By experiment, one obtains for MoC (simple hexagonal) a unit cell of a = 2.9 Å, c = 2.81 Å.
By experiment, one obtains for RbMnF3 (Pm-3m, cubic perovskite, 300 K) a unit cell of a = 4.24 Å.
Measurements on Lu(Fe0.75Mo0.25)12 (I4/mmm, ThMn12 type) yield a unit cell of a = 8.544 Å, c = 4.802 Å.
Measurements on KNi(H2O)2Al2(PO4)3 (monoclinic) yield a unit cell of a = 13.075 Å, b = 10.114 Å, c = 8.72 Å.
Measurements on PbCO3 (cerussite) yield a unit cell of a = 5.15 Å, b = 8.47 Å, c = 6.11 Å.
By experiment, one obtains for TbNi4B (P6/mmm, 298 K) a unit cell of c = 6.951 Å.
Measurements on Sn0.75Pt0.25O2 (P42/mnm, powder, rutile) yield a unit cell of a = 4.682 Å, c = 3.182 Å.
Measurements on NaNbO3 (pseudotetragonal, 2x2x4 perovskite supercell, 693 K) yield a unit cell of a = 7.848 Å, c = 15.696 Å.
By experiment, one obtains for Sr2Fe2O5 (brownmillerite) a unit cell of a = 5.672 Å, b = 15.592 Å, c = 5.527 Å.
By experiment, one obtains for BaTiO3 (cubic, above 120 C) a unit cell of a = 4.009 Å.
Measurements on GeSe0.2Te0.8 (cubic, 649 K) yield a unit cell of a = 5.956 Å.
Measurements on CaMgSiO4 (monticellite) yield a unit cell of a = 4.815 Å, b = 11.084 Å, c = 6.376 Å.
Measurements on Ho2Fe3Si5 (P4/mnc, Sc2Fe3Si5 type) yield a unit cell of a = 10.39 Å, c = 5.44 Å.
By experiment, one obtains for Se (crystalline) a unit cell of a = 4.34 Å.
By experiment, one obtains for PtFe3N (perovskite-like, M on 1a corner site) a unit cell of a = 3.857 Å.
By experiment, one obtains for TmO(OH) (monoclinic) a unit cell of a = 5.89 Å, b = 3.59 Å, c = 4.25 Å.